Values from experiment

As measured, Ni ((100) face) is found to have a work function of 5.22 eV.
Y2O3 (effective thermionic work function at T, 1900 K) was studied experimentally, and its work function equals 3.16 eV.
As measured, Pb (approximate) is found to have a work function of 4.04 eV.
Ir ((111) face) was studied experimentally, and its work function equals 5.78 eV.
GaAs (clean surface) was studied experimentally, and its work function equals 4.7 eV.
Cu (film, polycrystalline porous film as deposited on glass at 77 K, unannealed, 77 K) was studied experimentally, and its work function equals 4.4 eV.
HfO2 (effective work function, 1500 K) was studied experimentally, and its work function equals 3.6 eV.
Mo ((112) face) was studied experimentally, and its work function equals 4.36 eV.
As measured, Fe2O3 (γ, spinel type) is found to have a work function of 3.9 eV.
W ((124) face) was studied experimentally, and its work function equals 4.33 eV.
As measured, Eu (bcc) is found to have a work function of 2.5 eV.
As measured, Cu is found to have a work function of 4.52 eV.
Be (hcp) was studied experimentally, and its work function equals 4.98 eV.
Ta (thermionic cathode material) was studied experimentally, and its work function equals 4.12 eV.
WN (capacitor top electrode material) was studied experimentally, and its work function equals 5 eV.
As measured, Zn0.45In0.88Sn0.66O3 (film) is found to have a work function of 6.1 eV.
As measured, As is found to have a work function of 5.1 eV.
In (polycrystal) was studied experimentally, and its work function equals 3.8 eV.
K (298 K) was studied experimentally, and its work function equals 2.28 eV.
In (polycrystal, 403 K) was studied experimentally, and its work function equals 4.09 eV.
Cs (approximate value) was studied experimentally, and its work function equals 2 eV.
As measured, ThO2 (thermionic cathode) is found to have a work function of 2.6 eV.
As measured, Ni is found to have a work function of 5.02 eV.
W was studied experimentally, and its work function equals 4.35 eV.
As measured, Au is found to have a work function of 5.26 eV.
Bi (average of many determinations) was studied experimentally, and its work function equals 4.4 eV.
As measured, W ((011) face, bcc, from measured ratio to (111) value of 4.39 eV) is found to have a work function of 5.53 eV.
Si (clean surface in vacuum) was studied experimentally, and its work function equals 4.85 eV.
As measured, Na (film, bcc, layer deposited on W(100)) is found to have a work function of 2.3 eV.
Dy2O3 (thermionic) was studied experimentally, and its work function equals 2.2 eV.
As measured, LaB6 is found to have a work function of 2.6 eV.
CrB2 was studied experimentally, and its work function equals 3.18 eV.